[experimental] Sc0.0484U0.9516Be13: unit cell = a = 10.25 Å